Experimental results

LiAlSi2O6 (ceramic, keatite type) by measurement -> linear thermal expansion coefficient 2 10⁻⁶/K
Mn (complex cubic, 293 K) by measurement -> linear thermal expansion coefficient 22 10⁻⁶/K
Al6Si2O13 (ceramic, mullite, along b, 1073 to 1573 K) by measurement -> linear thermal expansion coefficient 7.1 10⁻⁶/K
Th (fcc, 0.31 wt% oxidation during measurement, 298 to 1100 K) by measurement -> linear thermal expansion coefficient 11.7 10⁻⁶/K